## Ni2O3(H2O)6 (1s, oxide component, for O)
Experimental results
core-level binding energy: 529.3 eV

## C3N4 (powder, graphitic, P 2p, P dopant at about 0.3 wt%, for P)
Experimental results
core-level binding energy: 133.1 eV

## Li2CO3 (C 1s, for C)
Experimental results
core-level binding energy: 290.1 eV

## NiO (2p3/2, Ni2+ component, slightly Ni-deficient NiO, for Ni)
Experimental results
core-level binding energy: 853.7 eV

## Te (4d3/2, for Te)
Experimental results
core-level binding energy: 42 eV

## BN (monolayer, hexagonal, 1s, monolayer on Cu foil, for B)
Experimental results
core-level binding energy: 190.8 eV

## Sr3(VO4)2 (powder, V 2p3/2, for V)
Experimental results
core-level binding energy: 516.6 eV

## InS (3d5/2, for In)
Experimental results
core-level binding energy: 444.5 eV